Values from experiment

formula	bulk modulus (lab-measured) [GPa]
NiCoFeCrPd (fcc, third-order Birch-Murnaghan fit)	168
NiF2 (adiabatic)	121
As2S3 (amorphous)	13
Si3N4	194